Reported measurements

According to lab measurements, Cu (for Cu, 1033 to 1333 K) has an activation energy of diffusion of 211.4 kJ/mol.
In the laboratory, Si (Fd-3m, diamond cubic, for Si) shows an activation energy of diffusion of 424 kJ/mol.
According to lab measurements, Fe (for H, 1173 to 1673 K) has an activation energy of diffusion of 48.4 kJ/mol.
According to lab measurements, Ag0.9795Al0.0205 (polycrystal, for Ag, 973 to 1123 K) has an activation energy of diffusion of 177.9 kJ/mol.
In the laboratory, Pb (for Ag, 423 to 573 K) shows an activation energy of diffusion of 60.8 kJ/mol.
According to lab measurements, Cu (for Hg) has an activation energy of diffusion of 184.1 kJ/mol.
According to lab measurements, V (for Fe, 1473 to 1823 K) has an activation energy of diffusion of 318.7 kJ/mol.
In the laboratory, NaCl (for Ni, 900 to 1020 K) shows an activation energy of diffusion of 125 kJ/mol.
According to lab measurements, NaCl (for Na) has an activation energy of diffusion of 202.6 kJ/mol.
According to lab measurements, Fe (α (bcc), for C) has an activation energy of diffusion of 84 kJ/mol.
In the laboratory, Zr (α, best mean over whole range, solid solution, for O, 563 to 1773 K) shows an activation energy of diffusion of 201.8 kJ/mol.
According to lab measurements, W (Im-3m, bcc, self-diffusion, for W) has an activation energy of diffusion of 600 kJ/mol.
According to lab measurements, Ni (polycrystal, for Fe, 1223 to 1643 K) has an activation energy of diffusion of 252.9 kJ/mol.
In the laboratory, Ag (polycrystal, for Ge, 943 to 1123 K) shows an activation energy of diffusion of 152.8 kJ/mol.
In the laboratory, Ti0.95V0.05 (polycrystal, for U, 1173 to 1673 K) shows an activation energy of diffusion of 172.5 kJ/mol.
According to lab measurements, Al (for Zr) has an activation energy of diffusion of 242 kJ/mol.